{"formula": "SrTiO3 (film, 50 nm thick ALD film, reduced by thinness)", "source": "measured", "static permittivity": 100}
{"formula": "LiNbO3 (along c, 298 K)", "source": "measured", "static permittivity": 28}
{"formula": "B (R-3m, β-rhombohedral, DC)", "source": "measured", "static permittivity": 10}
{"formula": "BaTiO3 (ceramic, poled ceramic, unclamped, along poling axis)", "source": "measured", "static permittivity": 1700}
{"formula": "Ba3Zn0.6Co0.4Nb2O9 (ceramic, microwave frequency)", "source": "measured", "static permittivity": 38}
{"formula": "AlO(OH) (diaspore, at radio frequency, along b)", "source": "measured", "static permittivity": 8.38}
{"formula": "Li2MgTiO4 (ceramic, rock salt structure, at about 9.86 GHz, sintered at 1360 C)", "source": "measured", "static permittivity": 17.25}
{"formula": "CaZr0.985Ti0.015O3 (ceramic, at 4 GHz, 96.8% dense)", "source": "measured", "static permittivity": 29}
{"formula": "TlBr (BCC, 300 K)", "source": "measured", "static permittivity": 29.8}
{"formula": "Ge (300 K)", "source": "measured", "static permittivity": 16.2}
{"formula": "Bi4Ti2.98W0.01Nb0.01O12 (ceramic, at 1 MHz, 298 K)", "source": "measured", "static permittivity": 150}
{"formula": "SrBi2Ta2O9 (ceramic, orthorhombic, approximate, 298 K)", "source": "measured", "static permittivity": 180}
{"formula": "LiNbO3 (clamped, high frequency, in the basal plane)", "source": "measured", "static permittivity": 43}
{"formula": "Ba4Sm5.33Eu4Ti18O54 (ceramic, microwave frequency)", "source": "measured", "static permittivity": 81.1}
{"formula": "GeS (along c, 298 K)", "source": "measured", "static permittivity": 30}
{"formula": "Sr2TiO4", "source": "measured", "static permittivity": 50}
{"formula": "Ba0.5Sr0.5TiO3 (film, 200 nm thick film, Pt electrodes)", "source": "measured", "static permittivity": 375}
{"formula": "Pb(Zn0.3333Nb0.6667)0.955Ti0.045O3 (poled, free (constant stress), along [001])", "source": "measured", "static permittivity": 5200}
{"formula": "C (diamond, 298 K)", "source": "measured", "static permittivity": 5.5}
{"formula": "Ca1.4Pb0.6Nb0.5Ta1.5O7 (ceramic, trigonal lead pyroniobate type, microwave frequency, corrected for porosity)", "source": "measured", "static permittivity": 39.2}
{"formula": "Ba0.88Bi0.12Mg0.0804Ta0.0396Ti0.88O3 (ceramic)", "source": "measured", "static permittivity": 1500}
{"formula": "PrGaO3", "source": "measured", "static permittivity": 24}
{"formula": "CaCu3Ti3.8Fe0.2O12 (perovskite type, measurement frequency not stated; may include extrinsic barrier-layer contribution)", "source": "measured", "static permittivity": 87}
{"formula": "SiO2 (amorphous, film, CVD film)", "source": "measured", "static permittivity": 3.9}
{"formula": "Al2O3 (film)", "source": "measured", "static permittivity": 7.6}
{"formula": "NH4H2PO4 (small AC field, antiferroelectric, along c, 298 K)", "source": "measured", "static permittivity": 15.5}
{"formula": "Pb(Fe0.5Nb0.5)O3 (film, sol-gel film, at 60 Hz, approximate)", "source": "measured", "static permittivity": 2000}
{"formula": "Ba4Sm6.5333Nd2.8Ti17.1Sn0.9O54 (ceramic, at 4.2 GHz)", "source": "measured", "static permittivity": 77}
{"formula": "PbTe (from measured phonon frequencies via Lyddane-Sachs-Teller relation, 298 K)", "source": "measured", "static permittivity": 400}
{"formula": "Si", "source": "measured", "static permittivity": 11.6}
{"formula": "BaTiO3 (amorphous)", "source": "measured", "static permittivity": 17}
{"formula": "ZrSiO4 (I41/amd, zircon, at 100 MHz, 290 to 295 K)", "source": "measured", "static permittivity": 12}